K2SnBr6 (monoclinic, approximate; to denser high-pressure phase) by measurement -> transition pressure 19 kbar